[measured] LuF3 (orthorhombic, 298 K): formation enthalpy = -1680 kJ/mol
[measured] LiNH2: formation enthalpy = -179.6 kJ/mol
[measured] LiH: formation enthalpy = -90.45 kJ/mol
[measured] Ca3B2N4 (298 K): formation enthalpy = -1062.1 kJ/mol
[measured] Al(OH)3 (amorphous, 298 K): formation enthalpy = -1273 kJ/mol
[measured] NaAlSi3O8 (high albite, 298.15 K): formation enthalpy = -3910 kJ/mol
[measured] MnB (298 K): formation enthalpy = -75.3 kJ/mol
[measured] InBr (298 K): formation enthalpy = -173.8 kJ/mol
[measured] EuBr3 (298 K): formation enthalpy = -779 kJ/mol
[measured] LiCl (cubic): formation enthalpy = -408 kJ/mol
[measured] LiH (Fm-3m, rock-salt): formation enthalpy = -89.1 kJ/mol
[measured] MnO2 (orthorhombic, 298 K): formation enthalpy = -520.1 kJ/mol
[measured] Ca2Mg5Si8O22(OH)2 (C2/m, tremolite, 298.15 K): formation enthalpy = -12360 kJ/mol
[measured] CaC2 (298 K): formation enthalpy = -58.99 kJ/mol
[measured] Na2SnO3: formation enthalpy = -1154 kJ/mol
[measured] C (fullerene C70, 298 K): formation enthalpy = 36.5 kJ/mol